Experimental results

[experimental] HfC (face-centered cubic, congruent, maximum at carbon-deficient composition): melting point = 4200 K
[experimental] O3 (solid): melting point = 80 K
[experimental] HCl (solid, triple point): melting point = 159 K
[experimental] PdNa2P2O7: melting point = 1110 K
[experimental] Al(PO3)3: melting point = 1690 K
[experimental] MnCl2 (CdCl2 type): melting point = 923 K
[experimental] LiReO4: melting point = 692 K
[experimental] Xe (solid): melting point = 163 K
[experimental] AlN (P63mc, wurtzite): melting point = 3020 K
[experimental] Al2O3 (R-3c, sapphire): melting point = 2320 K
[experimental] CaF2 (Fm-3m, fluorite): melting point = 1670 K
[experimental] BaI2: melting point = 984 K
[experimental] VN: melting point = 2570 K
[experimental] Np: melting point = 921 K
[experimental] NbC0.75: melting point = 3670 K
[experimental] CuInS2 (I-42d, chalcopyrite): melting point = 1400 K
[experimental] ZnK2P2O7 (incongruent): melting point = 951 K
[experimental] H3PO3: melting point = 343 K
[experimental] ICl (β, unstable modification): melting point = 287 K
[experimental] Cs11O3 (P21/c): melting point = 326 K
[experimental] Se (trigonal): melting point = 490 K
[experimental] CdSe (P63mc, wurtzite): melting point = 1530 K
[experimental] Cd: melting point = 596 K
[experimental] K: melting point = 335 K
[experimental] CdS (P63mc, wurtzite): melting point = 1750 K
[experimental] NH4H2PO4: melting point = 463 K
[experimental] Cu2GeS3: melting point = 1220 K
[experimental] RbBr: melting point = 950 K
[experimental] CePO4: melting point = 2320 K
[experimental] MgO (Fm-3m, periclase): melting point = 3170 K
[experimental] ZnSe: melting point = 1800 K
[experimental] MgO (NaCl type): melting point = 3070 K